Bi2Se3 was studied experimentally, and its Grüneisen parameter equals 1.4.
As measured, CsCl (Pm-3m, CsCl structure, 298 K) is found to have a Grüneisen parameter of 2.24.
Xe (solid, free-standing crystal, 54 K) was studied experimentally, and its Grüneisen parameter equals 2.65.
As measured, LiF (Fm-3m, NaCl structure, high-temperature limit) is found to have a Grüneisen parameter of 1.58.
As measured, Ag (from cV/beta extrapolated to 0 K) is found to have a Grüneisen parameter of 2.18.
Ho (P63/mmc, hcp) was studied experimentally, and its Grüneisen parameter equals 0.8.
K (298 K) was studied experimentally, and its Grüneisen parameter equals 1.37.
As measured, LiCl is found to have a Grüneisen parameter of 1.81.
As measured, MgO is found to have a Grüneisen parameter of 1.6.
As measured, Ti2O3 (R-3c, α-Al2O3 type (trigonal), from Hill average bulk modulus, 296 K) is found to have a Grüneisen parameter of 1.134.
As measured, La (approximate) is found to have a Grüneisen parameter of 1.
As measured, Cu (ambient conditions) is found to have a Grüneisen parameter of 2.02.
As measured, Mg2SiO4 (thermodynamic gamma) is found to have a Grüneisen parameter of 1.16.
As measured, Be (P63/mmc, hcp, 293 K) is found to have a Grüneisen parameter of 1.
As measured, KCl (from measured expansion and compressibility, Cv taken as 3R) is found to have a Grüneisen parameter of 1.53.
Na (from expansion, compressibility and specific heat) was studied experimentally, and its Grüneisen parameter equals 1.
As measured, Rh is found to have a Grüneisen parameter of 2.26.
Ar (solid, 20 to 60 K) was studied experimentally, and its Grüneisen parameter equals 2.8.
As measured, MgO is found to have a Grüneisen parameter of 1.55.
As measured, Fe2O3 (α) is found to have a Grüneisen parameter of 1.99.
Ar (solid, free-standing crystal, 0 K) was studied experimentally, and its Grüneisen parameter equals 2.73.
Cu2O (cubic, from measured expansion, bulk modulus and heat capacity) was studied experimentally, and its Grüneisen parameter equals 0.235.
As measured, GaAs (298 K) is found to have a Grüneisen parameter of 0.72.
Cu was studied experimentally, and its Grüneisen parameter equals 2.